Ni₂₁Zr₈ has no bandgap: it is a metal. Zirconium(IV) selenide is a semiconductor whose bandgap is 1.2 eV. For Ni₅Zr, the bandgap is zero. The bandgap of zirconium dialuminide (ZrAl₂) is 0 eV, as it is metallic.